Values from experiment

Task: give the experimental result for As2S3 (amorphous, at 8000 nm).
Answer: refractive index 2.4

Task: give the experimental result for Al2(PO4)(VO4)(H2O)8 (at 589 nm, schoderite, middle principal value).
Answer: refractive index 1.6

Q: What refractive index has been measured for SiC (at 589 nm)?
A: 2.7.

Q: What refractive index has been measured for S (at 589 nm, least principal value)?
A: 2.

Task: give the experimental result for Fe(SO4)(OH)(H2O)3 (at 589 nm, amarantite, least principal value).
Answer: refractive index 1.5

Task: give the experimental result for Al2(SO4)3(H2O)17 (at 589 nm, alunogen, least principal value).
Answer: refractive index 1.5

Q: What refractive index has been measured for CaSO4(H2O)2 (at 589 nm, gypsum, mean index)?
A: 1.5.

Q: What refractive index has been measured for Gd3Sc2Ga3O12 (at 633 nm)?
A: 2.